{"formula": "Cr2O3 (1s, for O)", "source": "measured", "core-level binding energy [eV]": 531}
{"formula": "Na2TiF6 (1s, for Na)", "source": "measured", "core-level binding energy [eV]": 1071.6}
{"formula": "Li2Si2O5 (amorphous, Si 2p, glass, for Si)", "source": "measured", "core-level binding energy [eV]": 102.7}
{"formula": "Cr2N (film, N 1s, nitride formed by nitrogen implantation of electrodeposited Cr film, for N)", "source": "measured", "core-level binding energy [eV]": 396.9}